In the laboratory, SiO2 (amorphous) shows a microindentation hardness of 8.9 GPa. According to lab measurements, ZrC has a microindentation hardness of 29 GPa.